Fe0.952Ni0.048 (95 wt% Fe, 100 K) | measured | resistivity 10 μΩ cm
Al (conductivity, zero frequency, 298 K) | measured | resistivity 2.62 μΩ cm
Mn (polycrystal, 700 K) | measured | resistivity 152 μΩ cm
Tc (298 K) | measured | resistivity 18.5 μΩ cm